Reported measurements

Measurements on W (293 K) yield a resistivity of 5.9 μΩ cm.
By experiment, one obtains for Zn (291 K) a resistivity of 6.06 μΩ cm.
Measurements on Co (conductivity, rounded to one figure) yield a resistivity of 5 μΩ cm.
Measurements on Ta (corrected for thermal expansion, 2000 K) yield a resistivity of 78.9 μΩ cm.